Measured properties

As measured, Si ((110) face, p-type, epitaxial (110), 7-fold {111}A interface, with NiSi2) is found to have a Schottky barrier for holes of 0.45 eV. As measured, SiC (P63mc, 6H, p-type, after 800 C 2 h vacuum anneal, with W) is found to have a Schottky barrier for holes of 1.57 eV.